Measurements on InAs (direct, E(0) from fit to temperature dependence, photoluminescence, 0 K) yield a band gap of 0.4 eV.

Measurements on CsCdTbSe3 ((001) face) yield a band gap of 2.6 eV.

Measurements on PbSe (Fm-3m, NaCl type, direct, at L, 77 K) yield a band gap of 0.2 eV.

By experiment, one obtains for GaAs (approximate) a band gap of 1.4 eV.

Measurements on GaP (indirect, Γ to X, 300 K) yield a band gap of 2.3 eV.

By experiment, one obtains for TiO2 (P42/mnm, rutile, 298 K) a band gap of 3.1 eV.

By experiment, one obtains for Cu2O (bulk, approximate value, 298 K) a band gap of 2.0 eV.

Measurements on Te (direct) yield a band gap of 0.3 eV.

By experiment, one obtains for SbSeI (indirect) a band gap of 1.7 eV.

Measurements on PbTe (Fm-3m, rocksalt, indirect, 300 K) yield a band gap of 0.3 eV.

Measurements on HgTlS2 (I4/mmm, approximate value, electrical conductivity and photoconductivity) yield a band gap of 1.3 eV.

Measurements on PbBiO2I yield a band gap of 1.9 eV.

Measurements on LiGaSe2 (298 K) yield a band gap of 3.3 eV.

By experiment, one obtains for CdS (F-43m, zincblende) a band gap of 2.3 eV.

By experiment, one obtains for KBr (film, direct, Γ8- to Γ6+ interband transition, UV optical absorption, 10 K) a band gap of 8.0 eV.

By experiment, one obtains for SiC (2H) a band gap of 3.3 eV.